Reported measurements

LaNiSn2 (CeNiSi2 type) | measured | unit cell a = 4.513 Å, b = 17.71 Å, c = 4.513 Å
Mn2Sm8Si6O26 (apatite) | measured | unit cell a = 9.42 Å, c = 6.85 Å
Nd(OH)3 (P63/m) | measured | unit cell a = 6.418 Å, c = 3.743 Å
MgPr (Pm-3m, B2 (CsCl type)) | measured | unit cell a = 3.88 Å
Li3Eu2(BO3)3 | measured | unit cell a = 8.66 Å, b = 13.95 Å, c = 5.69 Å
NaTaO3 (orthorhombic perovskite, Pc21n) | measured | unit cell a = 5.494 Å, b = 7.751 Å, c = 5.513 Å
Nd7O6(BO3)(PO4)2 (monoclinic) | measured | unit cell a = 6.838 Å
YCo5 (hexagonal RT5 structure) | measured | unit cell c = 3.969 Å
Sm2(SO4)3(H2O)8 (monoclinic) | measured | unit cell a = 18.364 Å, b = 6.77 Å, c = 13.776 Å
PbCuBi11S18 (pekoite) | measured | unit cell a = 33.5 Å, b = 11.32 Å, c = 3.99 Å
Ca0.25Sr0.6Ba0.15Fe11.8La0.2O19 (P63/mmc, ceramic, magnetoplumbite) | measured | unit cell a = 5.808 Å, c = 22.741 Å
TbCo0.5Cu0.5 (YNi type) | measured | unit cell a = 4.196 Å, b = 7.35 Å, c = 5.511 Å
Ca3(PO4)2 (R3c, whitlockite) | measured | unit cell a = 10.43 Å, c = 37.38 Å
Li4Ti5O12 (Fd-3m, spinel, annealed) | measured | unit cell a = 8.358 Å
Mn (α) | measured | unit cell a = 8.912 Å
Ti0.9VFe0.1 | measured | unit cell a = 3.09 Å
LuGaCoO4 (R-3m, (1,1)-type) | measured | unit cell a = 3.4 Å
Mn3(PO4)2 (β') | measured | unit cell a = 8.94 Å, b = 10.04 Å, c = 24.12 Å
La2SnS5 (orthorhombic, La2SnS5 type) | measured | unit cell a = 11.22 Å
CsGaSnS4 (β, cubic) | measured | unit cell a = 13.357 Å
YFe9.5Mo2.5 (I4/mmm, ThMn12 type) | measured | unit cell a = 8.576 Å, c = 4.815 Å
MgSiO3 (protoenstatite) | measured | unit cell a = 9.25 Å, b = 8.74 Å, c = 5.32 Å
MgWO4 | measured | unit cell a = 4.686 Å, b = 5.676 Å, c = 4.928 Å
GaPO4 (orthorhombic (pseudotetragonal), metastable modification) | measured | unit cell c = 6.866 Å
H3PaO(SeO4)3 | measured | unit cell a = 9.743 Å, c = 5.679 Å
Ti1.6Os1.4RuB2 (P-62m, 298 K) | measured | unit cell a = 8.855 Å, c = 3.034 Å
Al5(PO4)(SO4)(OH)10(H2O)8 (hotsonite, triclinic) | measured | unit cell b = 11.658 Å
K2MnGe2Se6 (tetragonal) | measured | unit cell a = 8.132 Å, c = 18.877 Å
MnAs (P63/mmc, NiAs type, composition may deviate from nominal) | measured | unit cell a = 3.72 Å, c = 5.7 Å
NbSb2 (NbAs2 type) | measured | unit cell a = 10.239 Å, b = 3.632 Å, c = 8.333 Å
Cu2FeSnSe4 (tetragonal) | measured | unit cell a = 5.704 Å
VSe2 (P-3m1, CdI2 type (C6)) | measured | unit cell a = 3.36 Å, c = 6.13 Å